Al(OH)3 (P-1, nordstrandite, 298 K) by measurement -> density 2430 kg/m³
H2O (ice, 200.15 K) by measurement -> density 924.2 kg/m³
K3Na(SO4)2 (P-3m1, aphthitalite) by measurement -> density 2703 kg/m³
Zn (hcp, 298 K) by measurement -> density 7133 kg/m³
LiTaO3 (trigonal 3m) by measurement -> density 7450 kg/m³
AgBr by measurement -> density 6473 kg/m³
Ga (293 K) by measurement -> density 5950 kg/m³
Au (800 K) by measurement -> density 18860 kg/m³